Laboratory data

According to lab measurements, MoO3 (78 to 195 K) has a volume thermal expansion coefficient of 50 10⁻⁶/K.
In the laboratory, Mg2SiO4 (Pnma, forsterite, from polynomial fit to measured V(T), 300 K) shows a volume thermal expansion coefficient of 27.16 10⁻⁶/K.
According to lab measurements, Al2SiO5 (Pnnm, andalusite) has a volume thermal expansion coefficient of 24.7 10⁻⁶/K.
According to lab measurements, SiO2 (quartz, 298 K) has a volume thermal expansion coefficient of 36 10⁻⁶/K.
In the laboratory, Sn (β (white tin, tetragonal), 323 K) shows a volume thermal expansion coefficient of 69.2 10⁻⁶/K.
In the laboratory, Lu2(WO4)3 (Pbcn, orthorhombic, 293 to 1073 K) shows a volume thermal expansion coefficient of -20.4 10⁻⁶/K.
In the laboratory, NaCl (800 K) shows a volume thermal expansion coefficient of 171.9 10⁻⁶/K.
In the laboratory, CsI (193 to 293 K) shows a volume thermal expansion coefficient of 146 10⁻⁶/K.
In the laboratory, Sr0.5Zr2(PO4)3 (powder, NZP type, 298 to 1273 K) shows a volume thermal expansion coefficient of 6.65 10⁻⁶/K.
In the laboratory, (NH4)2HPO4 (mean over range, 82 to 290 K) shows a volume thermal expansion coefficient of 160 10⁻⁶/K.
According to lab measurements, CdI2 (α (C6), 293 to 423 K) has a volume thermal expansion coefficient of 107 10⁻⁶/K.
In the laboratory, Tl shows a volume thermal expansion coefficient of 86.45 10⁻⁶/K.